Laboratory data

Experiment gives CsPO3 (powder, HT (high-temperature form), Bbmm setting) a unit cell of a = 13.85 Å, b = 4.64 Å, c = 6.51 Å.
Experiment gives ZnZr (Pm-3m, CsCl type) a unit cell of a = 3.34 Å.
Experiment gives Ca4H25.184O13.36Si16.4Al7.6O48 (leonhardite (LAU), 15 K) a unit cell of a = 14.69 Å, b = 13.06 Å, c = 7.57 Å.
Experiments find that CdAl2Te4 (defect chalcopyrite, structure type marked uncertain, 298 K) has a unit cell of a = 6.01 Å, c = 12.21 Å.
Experiments find that ZnSO4(H2O)7 (orthorhombic, MgSO4(H2O)7 type) has a unit cell of a = 11.78 Å, b = 12.05 Å, c = 6.82 Å.
Experiments find that BaSi2 (BaSi2 type, orthorhombic) has a unit cell of a = 8.92 Å, c = 11.58 Å.
Experiments find that Ca10(OH)2(SiO4)3(SO4)3 (apatite) has a unit cell of a = 9.48 Å, c = 6.93 Å.
Experiment gives GdCo3B2 (P6/mmm, 298 K) a unit cell of c = 3.02 Å.
Experiments find that Fe0.655Nb0.345 (P63/mmc, MgZn2 type, Nb-rich phase boundary) has a unit cell of a = 4.86 Å, c = 7.93 Å.
Experiment gives KSnOPO4 a unit cell of b = 6.53 Å.
Experiment gives Cu4SnS4 (β, orthorhombic) a unit cell of a = 13.56 Å.
Experiment gives TiC (cubic) a unit cell of a = 4.33 Å.